Reported measurements

[measured] Pt0.97S2 (P-3m1, trigonal, indirect): optical gap = 0.95 eV
[measured] LaScO3 (amorphous, film, internal photoemission and photoconductivity): optical gap = 5.6 eV
[measured] TiO2 (film, Tauc plot): optical gap = 3.18 eV
[measured] Bi2Te3 (R-3m, tetradymite type, optical): optical gap = 0.15 eV
[measured] C0.697H0.303 (amorphous, film, a-C:H, plasma deposited from methane, 400 V bias): optical gap = 1.36 eV
[measured] ZnS (amorphous, film, layer in ZnS/Ag2S bilayer, optical transmission): optical gap = 3.62 eV
[measured] SnO (film, tetragonal, direct Tauc fit, about 4.4 nm thick film, UV-vis absorption): optical gap = 4.1 eV
[measured] V3O5 (semiconducting low-temperature phase, direct-transition plot, approximate, reflectance, 296 K): optical gap = 0.62 eV